Researchers measured Al3(PO4)2(OH)3(H2O)5 (at 589 nm, wavellite, single value listed) and found that its refractive index is 1.54.